{"formula": "ZnIn2Se4 (tetragonal)", "source": "measured", "unit cell": "c = 11.45 Å"}
{"formula": "(NH4)3Ir(NO2)6", "source": "measured", "unit cell": "a = 10.73 Å"}
{"formula": "Ba0.97Sr0.03TiO3 (ceramic, tetragonal)", "source": "measured", "unit cell": "a = 3.99 Å, c = 4.02 Å"}
{"formula": "Cu2HgGeS4 (high-temperature orthorhombic)", "source": "measured", "unit cell": "b = 6.56 Å"}
{"formula": "Cu3N (Pm-3m, anti-ReO3)", "source": "measured", "unit cell": "a = 3.82 Å"}
{"formula": "FeSe2 (marcasite)", "source": "measured", "unit cell": "a = 4.8 Å, b = 5.78 Å, c = 3.59 Å"}
{"formula": "Ga0.2In0.8Sb", "source": "measured", "unit cell": "a = 6.39 Å"}
{"formula": "Ni3Ta (I4/mmm, D022)", "source": "measured", "unit cell": "a = 3.63 Å, c = 7.46 Å"}